Laboratory data

Researchers measured Nb2O5 (ceramic, extrapolated to zero porosity, 298 K) and found that its Young's modulus is 171 GPa.
When SiC (α (hexagonal)) is measured, the Young's modulus is 480 GPa.
When Cu (293 K) is measured, the Young's modulus is 124 GPa.
Researchers measured Ag (polycrystal, 99.97% purity, 473 K) and found that its Young's modulus is 77 GPa.